Task: give the experimental result for Cd (P63/mmc, hcp, for Cd-Cd, 293 K).
Answer: bond length 2.978 Å

Q: What bond length has been measured for Cs2GeCl6 (cubic, for Ge-Cl)?
A: 2.35 Å.

Task: give the experimental result for CuScS2 (mean metal-anion distance, for Sc-S).
Answer: bond length 2.6 Å

Task: give the experimental result for DyBa2Cu3O7 (Pmmm, orthorhombic, Cu(2)-O(2) in-plane bond, for Cu-O).
Answer: bond length 1.932 Å

Task: give the experimental result for NbSe3 (P21/m, NbSe3 type, monoclinic, Se(4)-Se(5) pair, Nb II chain, for Se-Se).
Answer: bond length 2.909 Å

Task: give the experimental result for La2CuSnO6 (layered double perovskite, in-plane, approximate, for Cu-O).
Answer: bond length 1.99 Å

Task: give the experimental result for Cu2ZrF8(H2O)12 (C2/c, monoclinic, shorter distance in distorted octahedron, for Cu-O).
Answer: bond length 1.93 Å

Q: What bond length has been measured for BaTiO3 (tetragonal perovskite, longest four of twelve, for Ba-O, 298 K)?
A: 2.88 Å.

Task: give the experimental result for AlMoB (AlMoB type, oC12, for Mo-B).
Answer: bond length 2.36 Å

Q: What bond length has been measured for PI3 (intramolecular bond in molecular crystal, for P-I)?
A: 2.463 Å.

Q: What bond length has been measured for CoTe2 (CdX2 type, for Co-Te)?
A: 2.565 Å.

Task: give the experimental result for Pr (α, hcp, structure assignment uncertain, for Pr-Pr, 293 K).
Answer: bond length 3.64 Å

Q: What bond length has been measured for NdS (Fm-3m, NaCl type (B1), for Nd-S)?
A: 2.85 Å.

Q: What bond length has been measured for Na2S4O6 (for S-S)?
A: 2.02 Å.

Q: What bond length has been measured for SnF2 (α, shortest of several unequal bonds, for Sn-F)?
A: 2.048 Å.

Task: give the experimental result for As2Se3 (3 short bonds, for As-Se).
Answer: bond length 2.427 Å

Task: give the experimental result for FeO (mean M-X distance, for Fe-O).
Answer: bond length 2.1615 Å

Q: What bond length has been measured for Na8(AlGeO4)6(BH4)2 (P-43n, powder, sodalite, for Ge-O)?
A: 1.73 Å.

Q: What bond length has been measured for Na6Pd(SO3)4(H2O)2 (I41/a, tetragonal, first of two independent anions, for Pd-S)?
A: 2.316 Å.

Task: give the experimental result for CaSO4(H2O)2 (C2/c, gypsum, for S-O).
Answer: bond length 1.471 Å

Q: What bond length has been measured for Ca5(PO4)3F (P63/m, fluorapatite, mean of nine, Ca1 site, for Ca-O)?
A: 2.55 Å.

Task: give the experimental result for KRh(NO2)4(NH3)2 (P-1, cis, triclinic, N of ammine ligand, for Rh-N).
Answer: bond length 2.08 Å

Q: What bond length has been measured for Ba6Ti17O40 (C2/c, average around Ti(10) site, for Ti-O)?
A: 1.962 Å.

Task: give the experimental result for Mg(PO2Cl2)2(POCl3)2 (P-1, Mg-O(3), O of PO2Cl2 group, for Mg-O).
Answer: bond length 1.993 Å